formula, source, Poisson's ratio
Ti3GeC2 (312 MAX phase), experimental, 0.19
"Ni (polycrystal, nanocrystalline electrodeposit, grain size 167 nm)", experimental, 0.3211
W (298 K), experimental, 0.28201
CdTe (F-43m), experimental, 0.37
"Si ((100) face, in plane of (100) substrate)", experimental, 0.28
"Fe (soft, 293 K)", experimental, 0.293
"Cu (polycrystal, derived from measured E and rigidity)", experimental, 0.378
"C (diamond, treated as isotropic solid)", experimental, 0.068
"TaC0.994 (ceramic, hot-pressed, 15% porosity, adjusted to zero porosity, 298 K)", experimental, 0.24
"SiC (ceramic, hot pressed, 298 K)", experimental, 0.19
"KBr (Fm-3m, polycrystal, NaCl structure, Voigt-Reuss-Hill average of single-crystal constants, 298 K)", experimental, 0.283
"YbAl3 (polycrystal, pulsed electric current sintered)", experimental, 0.182
KBr (Fm-3m), experimental, 0.3
Ge, experimental, 0.278
"Al2O3 (ceramic, 99.9% Al2O3, 4 um grains)", experimental, 0.232
"Si3N4 (bearing ball, supplied value)", experimental, 0.22
"ZrNiSn (polycrystal, half-Heusler)", experimental, 0.262
Al (80 K), experimental, 0.337
"Sm0.91Y0.09S (Fm-3m, NaCl type, along [111])", experimental, 0.245
"Be (polycrystal, hexagonal, derived from measured elastic moduli)", experimental, 0.08
Al68.7Pd21.7Mn9.6 (quasicrystal), experimental, 0.285
"MnO (isotropic, derived from measured elastic moduli, 400 K)", experimental, 0.303
Fe3Al2(SiO4)3 (almandine), experimental, 0.27
Er (hcp), experimental, 0.237
"Co (P63/mmc, hexagonal close-packed (ε))", experimental, 0.31
"SrFe12O19 (ceramic, 296 K)", experimental, 0.28
"Cu (fcc, tension along [111], derived from measured elastic constants, along [111], 298 K)", experimental, 0.27
"C (Fd-3m, diamond, diamond indenter)", experimental, 0.07
"Be (grade I-220-H, 298 K)", experimental, 0.043
"SiO2 (quartz, -S12/S11, stress along a, strain in basal plane, along a, 298 K)", experimental, 0.14
Li (bcc), experimental, 0.359
MgAl2O4 (spinel), experimental, 0.266